Experiment gives Cr2S3 (trigonal) a unit cell of a = 5.943 Å, c = 11.171 Å.
Experiments find that LiNbS2 has a unit cell of a = 3.354 Å.
Experiments find that YbGaMnO4 (R-3m, (1,1)-type) has a unit cell of c = 25.61 Å.
Experiments find that LaOFeAs (P4/nmm, undoped, 298 K) has a unit cell of a = 4.035 Å, c = 8.74 Å.
Experiments find that Ba0.93Sr0.07Ti0.9Zr0.1O3 (Pm-3m, ceramic, cubic perovskite) has a unit cell of a = 4.012 Å.
Experiment gives Ac (Fm-3m, fcc) a unit cell of a = 5.311 Å.
Experiments find that MnO (Fm-3m, NaCl type, 298 K) has a unit cell of a = 4.446 Å.
Experiments find that Mg3Bi2 (P-3m1, anti-La2O3 type (D5_2)) has a unit cell of a = 4.67 Å, c = 7.4 Å.
Experiment gives Al5C3N (P63mc, hexagonal) a unit cell of a = 3.287 Å, c = 21.59 Å.
Experiment gives Cu2ZnSnS4 (powder, kesterite) a unit cell of a = 5.412 Å, c = 10.848 Å.
Experiments find that Ca10(PO4)6F1.6(OH)0.4 (powder, apatite) has a unit cell of a = 9.409 Å, c = 6.894 Å.
Experiments find that Sb2O3 (Fd-3m, senarmontite) has a unit cell of a = 11.152 Å.